Eu (for Eu, 4.2 K) was studied experimentally, and its hyperfine field equals 265 kOe. Fe3O4 (magnetite, octahedral B site, natural near-stoichiometric magnetite in ore, for Fe) was studied experimentally, and its hyperfine field equals 453 kOe. Y2.6Ca0.4Fe4.8V0.2O12 (garnet, tetrahedral site, centre of gravity of line, for V, 4.2 K) was studied experimentally, and its hyperfine field equals 8.5 kOe. Fe5Si3 (P63/mcm, D8_8 (Mn5Si3 type), 6g site, for Fe, 4.2 K) was studied experimentally, and its hyperfine field equals 132 kOe. As measured, Fe5Ge3 (P63/mmc, B8_2, 2d site, for Fe, 4.2 K) is found to have a hyperfine field of 215 kOe. As measured, FeF2 (Fe2+, for Fe, 0 K) is found to have a hyperfine field of 340 kOe. Li0.5Fe2.5O4 (Fe3+, ordered, for Fe, 298 K) was studied experimentally, and its hyperfine field equals 508 kOe. Fe2.2C (ε'-carbide, hexagonal, magnetic component, catalytically synthesized at 400 C, for Fe) was studied experimentally, and its hyperfine field equals 173 kOe. As measured, Fe3B0.54C0.46 (cementite, average field over sites, for Fe) is found to have a hyperfine field of 240 kOe. As measured, EuFeO3 (orthorhombic perovskite, for Fe, 295 K) is found to have a hyperfine field of 508 kOe. Co2MnSb (Fm-3m, L21, Sb site, positive sign, nominal composition, for Sb, 77 K) was studied experimentally, and its hyperfine field equals 270 kOe. As measured, Fe2O3 (powder, maghemite (gamma), maximum-probability field of distribution, A and B sites unresolved, Al-free sample, for Fe, 80 K) is found to have a hyperfine field of 525 kOe.